Laboratory data

## Mn (most common modification)
Lab-measured results
density: 7440 kg/m³

## SiO2 (amorphous, quartz glass, 293 K)
Lab-measured results
density: 2210 kg/m³

## Pt0.826Rh0.174
Lab-measured results
density: 20000 kg/m³

## Fe2O3 (powder, γ)
Lab-measured results
density: 4900 kg/m³

## Sb (solid at melting point, 904 K)
Lab-measured results
density: 6580 kg/m³

## La (hexagonal, 293 K)
Lab-measured results
density: 6170 kg/m³

## V8C7 (cubic)
Lab-measured results
density: 5480 kg/m³

## Y0.214Zr0.786O1.893 (cubic stabilized zirconia, 20 wt% Y2O3)
Lab-measured results
density: 5910 kg/m³